Reported measurements

compound & method & diffusion coefficient [cm²/s] \\
\hline
Si (for B, 1373 K) & experiment & 2e-13 \\
Cu (volume self-diffusion at 0.9 of melting point, for Cu, 1220 K) & experiment & 7.3e-10 \\
Fe (Fm-3m, γ (fcc), for H, 1373 K) & experiment & 0.00019 \\
Fe0.62Mn0.38 (γ, intrinsic (partial) diffusion coefficient, for Fe, 1363 K) & experiment & 5.29e-12 \\